Measurements on Th (isothermal, 200 K) yield a bulk modulus of 57.4 GPa.
By experiment, one obtains for MoSi2 a bulk modulus of 210 GPa.
By experiment, one obtains for CdAl2S4 (chalcopyrite) a bulk modulus of 44.6 GPa.
By experiment, one obtains for UO2 (ceramic, extrapolated to zero porosity, 298 K) a bulk modulus of 213 GPa.